Experimental results

By experiment, one obtains for UCu5 (F-43m, AuBe5 type) a unit cell of a = 7.03 Å.